Measured properties

composition, source, electron mobility [m²/(V s)]
"InAs (3e+15 carriers per cm³, nearly intrinsic, 300 K)", experimental, 2.5
"HgTe (F-43m, zincblende, intrinsic, 300 K)", experimental, 2.2
"InBi0.025As0.105Sb0.870 (film, n-type, LPE-grown layer, approximate value, 298 K)", experimental, 3
"Ge (n-type, 300 K)", experimental, 0.39
"GaAs (approximate, achieved in refined material)", experimental, 0.8
CdS, experimental, 0.037
Mg2Sn (298 K), experimental, 0.02
"PbTe (8.7e+17 carriers per cm³, n-type, Ag-doped, Hall, 77 K)", experimental, 3.2